Values from experiment

When Cs2NaAlF6 (6L elpasolite, low-temperature K2LiAlF6 type, metastable high-pressure form I) is measured, the unit cell is a = 6.149 Å, c = 14.93 Å.
Researchers measured CeNi2B2C (I4/mmm, 298 K) and found that its unit cell is a = 3.645 Å.
Researchers measured LaO0.5F0.5BiS2 (P4/nmm) and found that its unit cell is a = 4.053 Å, c = 13.324 Å.
Researchers measured CsCr(SO4)2(H2O)12 (Pa-3, β-alum) and found that its unit cell is a = 12.413 Å.
When Al2DyGe2 (P-3m1, La2O3 type) is measured, the unit cell is a = 4.204 Å, c = 6.681 Å.
When Sr(Zn0.5W0.5)O3 (perovskite type, tetragonal) is measured, the unit cell is a = 7.92 Å, c = 8.01 Å.
Researchers measured (PbSe)1.14(NbSe2)2 (powder, monoclinic misfit layer, NbSe2 sublattice) and found that its unit cell is a = 5.99 Å, b = 3.449 Å, c = 18.746 Å.
When Cu3YS3 (P-3, trigonal) is measured, the unit cell is a = 3.882 Å.